Researchers measured AgBr (Fm-3m, rocksalt, no Debye-Hückel correction, for Ag) and found that its vacancy migration energy is 0.34 eV.
When NaBr (for Na) is measured, the vacancy migration energy is 0.78 eV.